Values from experiment

Researchers measured SiC (true density, 98% SiC) and found that its density is 3.22 g/cm³.
Researchers measured Er2Si2O7 (powder, type B (triclinic)) and found that its density is 6.42 g/cm³.
When Pb5(CrO4)2(PO4)2(H2O) (embreyite) is measured, the density is 6.45 g/cm³.
When Ti1.99C1.34N0.66 (crystals in titania-bearing blast-furnace slag) is measured, the density is 5.2 g/cm³.
Researchers measured UGeTe (tetragonal) and found that its density is 9.81 g/cm³.
Researchers measured Ag3AsS3 (R3c, proustite) and found that its density is 5.615 g/cm³.
Researchers measured Al2(SO4)3(H2O)17 (P-1, alunogen) and found that its density is 1.791 g/cm³.
When Li2O2 (hexagonal, 298 K) is measured, the density is 2.31 g/cm³.
Researchers measured Re (hcp) and found that its density is 21.04 g/cm³.
Researchers measured Po (α, cubic, 293 K) and found that its density is 9.32 g/cm³.
When MnAl2(SO4)4(H2O)22 (P21/c, apjohnite, from unit cell) is measured, the density is 1.87 g/cm³.
Researchers measured SiC (ceramic, pressureless sintered) and found that its density is 3.2 g/cm³.
When Cr (coarsely rounded value) is measured, the density is 7 g/cm³.
When InAs (563 K) is measured, the density is 5.558 g/cm³.
When NiO (bunsenite, synthetic) is measured, the density is 6.7 g/cm³.
Researchers measured AgBr (Fm-3m, bromargyrite, rock salt, 299 K) and found that its density is 6.4772 g/cm³.